Measured properties

| compound | longitudinal speed of sound [m/s], experimental |
|---|---|
| Sr (Fm-3m, fcc, 298 K) | 2760 |